[lab-measured] NaLiAl2(Al2Si2O10)(OH)2 (ephesite-2M1): unit cell = a = 5.12 Å, b = 8.853 Å, c = 19.303 Å
[lab-measured] SiO2 (melanophlogite, cubic clathrate type): unit cell = a = 13.402 Å
[lab-measured] FeS (P63/mmc, NiAs type, basal-plane metal-metal distance): unit cell = a = 3.45 Å
[lab-measured] Tl2ZrTe3 (cubic): unit cell = a = 19.118 Å
[lab-measured] Ag2BaGeS4 (tetragonal): unit cell = a = 6.834 Å
[lab-measured] AuSn2 (oP24): unit cell = a = 6.86 Å
[lab-measured] ZnO (P63mc, film, wurtzite, Al-doped, Al/Zn 0.01, sol-gel, annealed at 700 C): unit cell = a = 3.242 Å, c = 5.196 Å
[lab-measured] AuCd (AuCd type, orthorhombic): unit cell = a = 3.15 Å, b = 4.86 Å, c = 4.75 Å
[lab-measured] Cr2Nb (Fd-3m, MgCu2 type): unit cell = a = 6.99 Å
[lab-measured] LiTlO2 (Fm-3m, γ, disordered NaCl type): unit cell = a = 4.568 Å
[lab-measured] Pb32As40S92 (marumoite, orthorhombic): unit cell = a = 115.75 Å, b = 7.9 Å, c = 8.37 Å
[lab-measured] RbAsSe3(H2O)0.5: unit cell = a = 23.447 Å, b = 5.796 Å, c = 11.446 Å
[lab-measured] ZnKP3O9 (P-6c2, benitoite type): unit cell = a = 6.606 Å, c = 9.743 Å
[lab-measured] NdBa0.5Sr0.5Co2O5.49 (P4/mmm, powder, tetragonal double perovskite, 298 K): unit cell = a = 3.852 Å, c = 7.68 Å
[lab-measured] Ca(UO2)2(PO4)2(H2O)10 (I4/mmm, autunite): unit cell = a = 7 Å, c = 20.67 Å
[lab-measured] U2Co11: unit cell = a = 4.76 Å, c = 36.49 Å
[lab-measured] IrAs2 (iridarsenite, synthetic): unit cell = a = 6.05 Å, b = 6.06 Å, c = 6.18 Å
[lab-measured] In1.5Mo6Se6 (M2Mo6X6 type, hexagonal): unit cell = a = 8.705 Å, c = 4.497 Å
[lab-measured] CrB2 (P6/mmm, θ, AlB2 type): unit cell = a = 2.969 Å, c = 3.066 Å
[lab-measured] Pu3Si5 (hexagonal): unit cell = a = 3.879 Å, c = 4.086 Å
[lab-measured] Li0.25Sm0.75Mg0.25Ti0.75O3 (ceramic, orthorhombic perovskite): unit cell = a = 5.382 Å, b = 5.511 Å, c = 7.694 Å
[lab-measured] GdV2Al20 (Fd-3m, CeCr2Al20 type): unit cell = a = 14.56 Å
[lab-measured] Mg6Si4O10(OH)8 (lizardite 6T1, orthohexagonal cell, six layers): unit cell = a = 5.32 Å, b = 9.22 Å, c = 43.59 Å
[lab-measured] Sr3In2P4: unit cell = a = 16.323 Å, b = 6.828 Å, c = 4.289 Å